Experimental results

SeCl4 (monoclinic, 123 K) by measurement -> unit cell a = 16.49 Å, b = 9.75 Å, c = 14.9 Å
W2SiB (I4/mcm, tetragonal) by measurement -> unit cell a = 6.047 Å, c = 10.99 Å
EuPtAs (I41md) by measurement -> unit cell a = 4.23 Å, c = 14.878 Å
ScAlZn6O9 (P63/mmc, (1,6)-type) by measurement -> unit cell a = 3.246 Å, c = 42.93 Å
ZrS0.8Se1.2 (hexagonal) by measurement -> unit cell a = 3.719 Å, c = 6.036 Å
PI3 (tetragonal) by measurement -> unit cell a = 7.34 Å, c = 12.26 Å
CuInSSe (F-43m, film, sphalerite, cubic sphalerite subcell, spray pyrolysis) by measurement -> unit cell a = 5.66 Å
Zn2InTe3Br (cubic) by measurement -> unit cell a = 6.111 Å